Laboratory data

| composition | melting point [K], experimental |
|---|---|
| Na2B4O7(H2O)10 (hydrate, dehydrates by 593 K) | 348 |
| Ba (bcc) | 1000 |
| Tl2S (trigonal) | 722.1 |
| H2 (solid, protium, 1H2) | 13.95 |
| Yb | 1092 |
| Lu | 1934 |
| CdKP3O9 (benitoite type, congruent) | 1021 |
| CuBr2 | 771.15 |
| CsCl (I) | 918 |
| InTe | 965 |
| H2 (solid, triple point) | 13.803 |
| TlBr | 730 |
| TiC | 3422 |
| TiC | 3405 |
| Fe (Im-3m, bcc) | 1811 |
| Fe (bcc) | 1812 |